Experimental results

[lab-measured] LiIn (congruent): melting point = 632 °C
[lab-measured] In3As2S6 (incongruent): melting point = 267 °C
[lab-measured] SO2: melting point = -72.5 °C
[lab-measured] Cr3C2: melting point = 1810 °C
[lab-measured] Nb5Si3 (β): melting point = 2520 °C
[lab-measured] Fe (high-purity iron): melting point = 1536 °C
[lab-measured] Cu2FeGeSe4 (tetragonal, congruent): melting point = 773 °C
[lab-measured] Pu2S3 (γ, congruent): melting point = 1725 °C
[lab-measured] SF2O (triple point): melting point = -129.5 °C
[lab-measured] Ag2SnTe3: melting point = 315 °C
[lab-measured] Cu3P: melting point = 1005 °C
[lab-measured] Er2S3 (P21/m, δ): melting point = 1703 °C
[lab-measured] BeO (bromellite): melting point = 2550 °C
[lab-measured] Sr2AlNbO6 (ceramic, double-cell cubic perovskite, congruent): melting point = 1790 °C
[lab-measured] Cu2SnTe3: melting point = 410 °C
[lab-measured] Al(BH4)3: melting point = -64.5 °C